Reported measurements

Task: give the experimental result for NaCl (for Cl).
Answer: vacancy migration energy 109 kJ/mol

Task: give the experimental result for LiI (for Li).
Answer: vacancy migration energy 40 kJ/mol